SiC (ceramic, hot-pressed) was studied experimentally, and its Poisson's ratio equals 0.174.

As measured, Ni (Fm-3m, fcc, 298 K) is found to have a Poisson's ratio of 0.31.

As measured, Nb2AlC (polycrystal) is found to have a Poisson's ratio of 0.21.

As measured, CsBr (Pm-3m, CsCl type, Hill average of single-crystal constants, 286 K) is found to have a Poisson's ratio of 0.263.

As measured, Fe (297 K) is found to have a Poisson's ratio of 0.2945.

As measured, Tb (P63/mmc, hcp) is found to have a Poisson's ratio of 0.26.

Pb (isotropic-solid value) was studied experimentally, and its Poisson's ratio equals 0.387.

As measured, HgI2 (tetragonal, Hill average from single-crystal constants, 293 K) is found to have a Poisson's ratio of 0.328.

KMnF3 (Pm-3m, perovskite, Hill average of single-crystal constants, 298 K) was studied experimentally, and its Poisson's ratio equals 0.294.

As measured, Nb0.05Ta0.95 (single-crystal cylinder, 2.6 K) is found to have a Poisson's ratio of 0.345.

As measured, Cu50Zr50 (amorphous) is found to have a Poisson's ratio of 0.39.

SrO was studied experimentally, and its Poisson's ratio equals 0.21.

As measured, I8Sn19.3Cu4.7P22 (298 K) is found to have a Poisson's ratio of 0.27.

PbTiO3 (ceramic, perovskite, approximate) was studied experimentally, and its Poisson's ratio equals 0.2.

As measured, Si3N4 (ceramic, hot isostatically pressed, 298 K) is found to have a Poisson's ratio of 0.23.

ZrO2 (ceramic, commercial gauge block ceramic) was studied experimentally, and its Poisson's ratio equals 0.3.

Co (P63/mmc, ε, hcp) was studied experimentally, and its Poisson's ratio equals 0.32.

Si (transverse strain along [0-11], (100) wafer, along [011]) was studied experimentally, and its Poisson's ratio equals 0.064.

As measured, NaAlSi3O8 (albite, isotropic mean value for mineral) is found to have a Poisson's ratio of 0.28.

As measured, W (isotropic average from single-crystal elastic constants, 473 K) is found to have a Poisson's ratio of 0.281.

Ir was studied experimentally, and its Poisson's ratio equals 0.244.

LiF (polycrystal, cubic, isotropic average from single-crystal data, 293 K) was studied experimentally, and its Poisson's ratio equals 0.21.

Zr (polycrystal, crystal bar) was studied experimentally, and its Poisson's ratio equals 0.34.

As measured, Ba (bcc) is found to have a Poisson's ratio of 0.28.